composition, source, Néel temperature [K]
PrO2, experimental, 14
LiCoPO4, experimental, 23
"Ca0.85Sr0.15CuO2 (powder, tetragonal)", experimental, 537
V8O15, experimental, 6.1
FePSe3, experimental, 106
"ErBa2Cu3O7 (oxygen content 7-δ, δ not stated; Er moments order)", experimental, 0.5
Pr0.75Gd0.25B4, experimental, 18.8
CsMnF3, experimental, 53.5
ErMo6S8 (Chevrel phase), experimental, 0.15
V6O11, experimental, 23
SmCrO3, experimental, 192.5
Fe0.62Ti0.38 (approximate), experimental, 260
"UCu5 (F-43m, AuBe5 type)", experimental, 15
"Cr2O3 (approximate, transition poorly defined)", experimental, 310
"UAs (Fm-3m, NaCl type, first-order transition)", experimental, 124
CuCl2(H2O)2, experimental, 4.35